formula	Curie temperature (measured) [K]
Ho (approximate)	20
Gd0.69Sc0.31	160
Fe3PtN (fcc)	640
MnSi (P213, film, B20, thin film, highest value, approximate; helimagnetic ordering)	43
Rb2CrCl4 (K2NiF4 type)	52
Fe1.29Cr1.42Ti0.29O4 (magnetic transition from sharp drop of magnetisation on warming)	120
TmFe4B	590
MnP (distorted NiAs type, transforms to screw state below 47 K)	291
DyCo3B2	26
YFe8V4 (I4/mmm, ThMn12 type)	350
La0.7Sr0.3Mn0.92Ti0.08O3	235
La0.7Sr0.3MnO3 (ceramic)	380
La0.25Sr0.75RuO3	79
Fe0.5Co0.5 (nominal 50%Fe-50%Co)	1253
Mn2CoSn (polycrystal, B2)	610
La0.6Pb0.4MnO3 (first of two determination methods)	352